For Al0.44In0.56P, the band gap is around 2.33 eV. With a band gap of approximately 2.2 eV, ZnGeP2 is a semiconductor.